When PbBi2Nb2O9 (orthorhombic distortion) is measured, the unit cell is a = 5.49 Å, b = 5.5 Å, c = 25.53 Å.